Na4Al3Si9O24Cl (at 589 nm, marialite, greatest principal value) was studied experimentally, and its refractive index equals 1.548.
LiInSe2 (at 650 nm, as-grown crystal, n_Z, greatest principal value) was studied experimentally, and its refractive index equals 2.4422.